Reported measurements

Experiments find that AlCo(NH4)(PO4)2 (monoclinic, second of two monoclinic forms) has a unit cell of a = 8.931 Å, b = 13.188 Å, c = 7.314 Å.

Experiment gives Rb0.88Mn(Fe(CN)6)0.96(H2O)0.5 (I-4m2, powder, tetragonal low-temperature phase, 100 K) a unit cell of a = 7.099 Å, c = 10.568 Å.

Experiments find that NdB6 (cubic) has a unit cell of a = 4.126 Å.

Experiment gives BiSI (SbSI type) a unit cell of a = 8.46 Å, b = 4.14 Å, c = 10.15 Å.

Experiments find that Cs (bcc) has a unit cell of a = 6.062 Å.

Experiment gives TiS2 a unit cell of a = 3.407 Å, c = 5.701 Å.

Experiment gives TaCr2 (P63/mmc, C14) a unit cell of a = 4.925 Å, c = 8.062 Å.

Experiments find that LaAu (FeB type) has a unit cell of a = 7.52 Å, b = 4.69 Å, c = 5.96 Å.

Experiment gives Na7U6F31 (R-3) a unit cell of a = 14.72 Å, c = 9.84 Å.

Experiment gives Ni5Cd21 (gamma-brass type) a unit cell of a = 9.781 Å.

Experiment gives PbSe (Fm-3m, rocksalt) a unit cell of a = 6.123 Å.

Experiment gives Y2O2SO4 (powder, orthorhombic) a unit cell of a = 4.148 Å, b = 4.012 Å, c = 12.68 Å.